## Cr0.18Ti0.82 (polycrystal, for Cr, 1198 to 1453 K)
Lab-measured results
activation energy of diffusion: 44 kcal/mol

## UO2 (apparent, approximate value, for Xe, 1073 to 1373 K)
Lab-measured results
activation energy of diffusion: 48 kcal/mol

## Al (polycrystal, for Zn, 673 to 923 K)
Lab-measured results
activation energy of diffusion: 31 kcal/mol

## Fe (polycrystal, for Pt, 1053 to 1693 K)
Lab-measured results
activation energy of diffusion: 71 kcal/mol